Measured properties

composition & method & refractive index \\
\hline
Mn2Al3Si5AlO18 (at 589 nm, cordierite, middle principal value) & experiment & 1.558 \\
AgGaS2 (at 632.8 nm, along c) & experiment & 2.5039 \\